Laboratory data

## SiO2 (P42/mnm, stishovite, 298 K)
Measured results
unit cell: a = 4.179 Å, c = 2.665 Å